Experimental results

As measured, Bi0.465Na0.4K0.065Ba0.07TiO3 (ceramic, 001-textured 93%, BaTiO3 template) is found to have a ferroelectric Curie temperature of 300 °C.

(Pb(Mg0.3333Nb0.6667)O3)0.74(PbTiO3)0.26 was studied experimentally, and its ferroelectric Curie temperature equals 125 °C.